Laboratory data

Researchers measured Ca3Fe2Si3O12 (Ia-3d, at 589 nm, andradite garnet) and found that its refractive index is 1.89.
When LiTaO3 (ordinary index, in the basal plane) is measured, the refractive index is 2.18.
When SiO2 (amorphous, fused silica, visible) is measured, the refractive index is 1.467.
Researchers measured SrO (Fm-3m, at 589 nm, halite type) and found that its refractive index is 1.856.